{"formula": "VI2 (red, for V, 295 K)", "source": "experimental", "effective paramagnetic moment [μB]": 3.3}
{"formula": "Ce (powder, from chi*T at this temperature, for Ce, 291 K)", "source": "experimental", "effective paramagnetic moment [μB]": 2.3}
{"formula": "Gd3Ni7B2 (P63/mmc, for Ni)", "source": "experimental", "effective paramagnetic moment [μB]": 1.5}
{"formula": "CoPS3 (for Co)", "source": "experimental", "effective paramagnetic moment [μB]": 4.9}